Measured properties

By experiment, one obtains for Na8Eu2(Si2Se6)2 (monoclinic) a monoclinic angle β of 107.43 °.

By experiment, one obtains for H(H2O)2Tc8Br13 a monoclinic angle β of 102.62 °.

By experiment, one obtains for Pd5B2 (Mn5C2 type) a monoclinic angle β of 97.03 °.

By experiment, one obtains for PbMn8O16 (coronadite, natural sample) a monoclinic angle β of 90.39 °.